Laboratory data

Task: give the experimental result for HfTe5 (Cmcm, Te(III) site, for Hf-Te).
Answer: bond length 2.96 Å

Q: What bond length has been measured for CuFeS2 (I-42d, chalcopyrite, for Fe-S)?
A: 2.256 Å.

Task: give the experimental result for Tl (to 6 neighbours in same close-packed layer, for Tl-Tl, 298 K).
Answer: bond length 3.457 Å

Q: What bond length has been measured for (NH4)3PO4(H2O)3 (mean P-O length in phosphate ion, for P-O)?
A: 1.536 Å.